Values from experiment

TbCo2Fe2B (1b site, for Tb, 2 K) by measurement -> ordered moment 8 μB
ErMn2O5 (sinusoidal order, for Er, 1.5 K) by measurement -> ordered moment 6.9 μB